Measured properties

| compound | bond length [Å], experimental |
|---|---|
| Co (P63/mmc, hcp (A3), for Co-Co) | 2.499 |
| Na2VO(SO4)2 (P212121, short vanadyl bond, for V-O) | 1.595 |
| (NH4)2MoO3F2 (P212121, orthorhombic, for Mo-F) | 1.94 |
| Pb3Fe2WO9 (ceramic, local cubic model, 6 equal W-O bonds, for W-O, 297 K) | 1.89 |
| KHF2 (within hydrogen-bonded F-H-F, for F-H) | 1.145 |
| CaCd2As2 (P-3m1, CaAl2Si2 type, for Cd-As) | 2.7 |
| Cu3(H2O)16Zr2F14 (average Zr-F, eight-coordinate Zr, for Zr-F) | 2.109 |
| MgH2 (P42/mnm, α, rutile, apical H of MgH6 octahedron, for Mg-H) | 1.935 |